Experiments find that V (atomization enthalpy at 298 K, 298 K) has a cohesive energy of 514 kJ/mol.

Experiment gives Pt (atomisation enthalpy at 298 K from standard-state element, 298 K) a cohesive energy of 565.7 kJ/mol.

Experiment gives Cd (sublimation enthalpy) a cohesive energy of 112 kJ/mol.

Experiments find that Cs (atomisation enthalpy at 298 K, from standard state, 298 K) has a cohesive energy of 78.2 kJ/mol.

Experiment gives Mn (standard enthalpy of atomization at 298 K, 298 K) a cohesive energy of 283 kJ/mol.

Experiments find that Os (hcp, standard enthalpy of atomisation, 298 K) has a cohesive energy of 787 kJ/mol.

Experiments find that Rb (standard enthalpy of atomization at 298 K, 298 K) has a cohesive energy of 82 kJ/mol.

Experiment gives Bi (standard sublimation enthalpy, 298 K) a cohesive energy of 209.6 kJ/mol.

Experiment gives Cu (enthalpy of atomisation at 298 K, 298 K) a cohesive energy of 339 kJ/mol.

Experiments find that Sr (sublimation enthalpy) has a cohesive energy of 164 kJ/mol.

Experiments find that Si (standard enthalpy of atomisation) has a cohesive energy of 438 kJ/mol.

Experiments find that Ru (atomisation enthalpy at 298 K from standard-state element, 298 K) has a cohesive energy of 650.6 kJ/mol.

Experiments find that Pu (atomisation enthalpy at 298 K from standard-state element, 298 K) has a cohesive energy of 345 kJ/mol.

Experiment gives Y (enthalpy of atomisation at 298 K, 298 K) a cohesive energy of 423 kJ/mol.

Experiments find that RbF (atomization energy of the solid, per formula unit) has a cohesive energy of 710 kJ/mol.

Experiment gives Na (sublimation energy) a cohesive energy of 108.6 kJ/mol.

Experiment gives Cd (sublimation enthalpy to atoms) a cohesive energy of 112 kJ/mol.

Experiments find that Na (sublimation energy to atomic gas) has a cohesive energy of 109 kJ/mol.

Experiment gives Pr (enthalpy of formation of gaseous atoms, 298 K) a cohesive energy of 355.6 kJ/mol.

Experiments find that Ti (heat of atomization) has a cohesive energy of 473 kJ/mol.

Experiment gives Po (enthalpy of atomization) a cohesive energy of 142 kJ/mol.

Experiment gives Be (standard enthalpy of sublimation) a cohesive energy of 322 kJ/mol.

Experiment gives Ni (heat of sublimation) a cohesive energy of 430.1 kJ/mol.

Experiment gives CaO (standard enthalpy of atomisation) a cohesive energy of 1062 kJ/mol.

Experiment gives Eu (enthalpy of atomisation) a cohesive energy of 175.3 kJ/mol.

Experiments find that Ca (Fm-3m, α, A1 (fcc), enthalpy of sublimation at 298 K, 298 K) has a cohesive energy of 178.2 kJ/mol.

Experiments find that Cr (heat of sublimation) has a cohesive energy of 397.2 kJ/mol.

Experiments find that Hf (atomization enthalpy at 25 C, 298 K) has a cohesive energy of 619.2 kJ/mol.

Experiments find that Eu (Im-3m, bcc, enthalpy of formation of the gas at 298 K, 298 K) has a cohesive energy of 175.3 kJ/mol.

Experiments find that Rh (enthalpy of sublimation at 25 C, 298 K) has a cohesive energy of 556 kJ/mol.

Experiments find that Na (sublimation enthalpy, 298 K) has a cohesive energy of 108.8 kJ/mol.

Experiment gives Cs (standard enthalpy of sublimation) a cohesive energy of 79.9 kJ/mol.